{"formula": "Fe3O4 (magnetite, A1g Raman mode, Lorentzian fit)", "source": "measured", "highest zone-centre phonon [cm⁻¹]": 664.9}
{"formula": "ZnWO4 (P2/c, wolframite, highest Raman-active mode, Ag; infrared modes not listed, 298 K)", "source": "measured", "highest zone-centre phonon [cm⁻¹]": 906.9}
{"formula": "LiMn2O4 (Fd-3m, film, spinel, highest Raman-active mode; infrared modes not listed)", "source": "measured", "highest zone-centre phonon [cm⁻¹]": 625}
{"formula": "HgS (P3121, α (cinnabar), A2 LO mode)", "source": "measured", "highest zone-centre phonon [cm⁻¹]": 361}
{"formula": "MoO3 (b_u Mo-O1 stretch, 298 K)", "source": "measured", "highest zone-centre phonon [cm⁻¹]": 1004}
{"formula": "LiIO3 (P63, E1 polar mode)", "source": "measured", "highest zone-centre phonon [cm⁻¹]": 848}
{"formula": "GaN (P63mc, film, wurtzite, E1(LO), heteroepitaxial, residual stress)", "source": "measured", "highest zone-centre phonon [cm⁻¹]": 741}
{"formula": "ZnO (E1 (LO))", "source": "measured", "highest zone-centre phonon [cm⁻¹]": 593}